Q: What superconducting temperature has been measured for Mo3Tc (Pm-3n, A15)?
A: 15 K.

Task: give the experimental result for (Nb0.1Mo0.3W0.3Re0.2Ru0.1)5Si3 (I4/mcm, W5Si3 type).
Answer: superconducting temperature 3.3 K

Q: What superconducting temperature has been measured for Pb0.70Bi0.30?
A: 8.45 K.

Q: What superconducting temperature has been measured for YBa2Cu3O7 (film, zero resistance, 3 um melt-textured film on (100) YSZ)?
A: 88.5 K.